- BiCoO3 (powder, tetragonal perovskite): unit cell (measured) a = 3.72 Å, c = 4.72 Å
- KLaSiS4 (monoclinic): unit cell (measured) b = 6.6 Å
- Ta (Im-3m, body-centered cubic, 293 K): unit cell (measured) a = 3.3 Å
- LaBa2Cu3O7 (powder, La-123, perovskite-related, oxygen content 7+delta): unit cell (measured) a = 3.92 Å, c = 11.78 Å
- Ru12Th11C18 (I-43m, powder): unit cell (measured) a = 10.76 Å
- Sm3Ni13B2 (P6/mmm, 298 K): unit cell (measured) a = 5.01 Å
- CsIO3 (perovskite, cubic or pseudocubic cell): unit cell (measured) a = 4.67 Å
- GdMg (Pm-3m, CsCl type, 298 K): unit cell (measured) a = 3.82 Å
- Cd0.557Mn0.443S (P63mc, wurtzite, phase-boundary composition at 600 C, along c): unit cell (measured) c = 6.61 Å
- Cs3C60 (Pm-3n, A15, mixed-phase sample): unit cell (measured) a = 11.77 Å
- S (R-3, rhombohedral S6, hexagonal axes): unit cell (measured) a = 10.82 Å, c = 4.28 Å
- MgFe2O4 (spinel): unit cell (measured) a = 8.36 Å
- (La0.20Sm0.20Dy0.21Er0.20Nd0.19)2O3 (powder, B-type (monoclinic, Sm2O3 type), laser melted, annealed 60 days, 298 K): unit cell (measured) a = 14.24 Å, b = 3.6 Å, c = 8.84 Å
- NpBr3 (β, PuBr3 type): unit cell (measured) a = 12.65 Å, b = 4.11 Å, c = 9.15 Å
- NiS2 (Pa-3, vaesite): unit cell (measured) a = 5.67 Å
- Ti4O7 (β, triclinic cell): unit cell (measured) a = 5.59 Å, b = 7.13 Å, c = 12.48 Å
- EuGeS3 (triclinic): unit cell (measured) a = 8.47 Å, b = 11.76 Å, c = 8.39 Å
- Zn3(V0.5P1.5)O8: unit cell (measured) a = 15.94 Å, b = 5.31 Å, c = 8.27 Å
- TaNi1.5Ge0.5 (P63/mmc, MgZn2 type): unit cell (measured) a = 4.84 Å, c = 7.84 Å
- BaCo2P2 (I4/mmm, polycrystal, ThCr2Si2 type): unit cell (measured) a = 3.8 Å, c = 12.42 Å
- Ir (fcc): unit cell (measured) a = 3.8 Å
- Ag2Te (cubic II): unit cell (measured) a = 6.58 Å
- OsF6 (orthorhombic): unit cell (measured) a = 9.59 Å, b = 8.75 Å, c = 5.04 Å
- NaSm(WO4)2 (I41/a, scheelite): unit cell (measured) a = 5.27 Å, c = 11.44 Å